Experimental results

composition	unit cell (measured)
HgCl(SCN) (orthorhombic)	a = 10.16 Å, b = 4.23 Å, c = 10.4 Å